Pd4S (P-421c, tetragonal, Pd4Se type) by measurement -> unit cell a = 5.115 Å, c = 5.59 Å